## NaBrO3 (given as specific gravity)
Experimental results
density: 3.339 g/cm³

## Ca3Fe2(SiO4)3 (andradite garnet)
Experimental results
density: 3.75 g/cm³

## SiO2 (fibrous, orthorhombic, 293 K)
Experimental results
density: 1.98 g/cm³

## Li2CuO2 (Immm)
Experimental results
density: 3.68 g/cm³

## Sb (rhomboedrisch)
Experimental results
density: 6.69 g/cm³

## NaAl(SO4)2(H2O)12 (Pa-3, sodium alum, X-ray density)
Experimental results
density: 1.67 g/cm³

## CoCl2(H2O)2
Experimental results
density: 2.48 g/cm³

## Cs2(UO2)2V2O8 (margaritasite)
Experimental results
density: 5.51 g/cm³

## YCl3 (monoclinic, 298 K)
Experimental results
density: 2.61 g/cm³

## Cu5FeS4 (Pbca, bornite, specific gravity of mineral)
Experimental results
density: 5.1 g/cm³

## NaLiZnS2 (calculated from X-ray cell)
Experimental results
density: 2.885 g/cm³

## SiC (ceramic, hot pressed, under 0.1% porosity, 298 K)
Experimental results
density: 3.14 g/cm³

## Y3Al5O12 (garnet, about 1% Nd-doped)
Experimental results
density: 4.56 g/cm³

## Pt0.848Ir0.152 (298 K)
Experimental results
density: 21.62 g/cm³

## Cu3SnS4 (tetragonal, calculated from X-ray cell)
Experimental results
density: 4.645 g/cm³

## NiAs2 (rammelsbergite, specific gravity of natural mineral, ±0.1)
Experimental results
density: 7.1 g/cm³